Experiment gives Er (hcp (α)) a Curie temperature of 19 K.

Experiment gives Nd3Co11B4 (P6/mmm) a Curie temperature of 392 K.

Experiment gives CuFe2O4 a Curie temperature of 743 K.

Experiment gives MnBi (P63/mmc, NiAs type, low-temperature phase, first-order structural transition where ferromagnetism is lost) a Curie temperature of 628 K.

Experiments find that Gd0.5Dy0.5 has a Curie temperature of 226 K.

Experiments find that FeRh (Pm-3m, polycrystal, CsCl-type, 52.0 at.% Rh; ferromagnetic phase stable above about 350 K) has a Curie temperature of 675 K.

Experiment gives Sr2FeReO6 (I4/m, double perovskite, 83-85% B-site order) a Curie temperature of 419 K.

Experiments find that Co2FeSi0.75Ge0.25 has a Curie temperature of 990 K.

Experiment gives Gd a Curie temperature of 298 K.

Experiment gives Ba3Fe2WO9 (P63/mmc, 6H perovskite, weak ferromagnet) a Curie temperature of 330 K.

Experiment gives La0.67Sr0.33Mn0.8Fe0.2O3 a Curie temperature of 100 K.

Experiments find that Zr0.87Hf0.13Zn2 (Fd-3m, cubic Laves, MgCu2 type) has a Curie temperature of 2.9 K.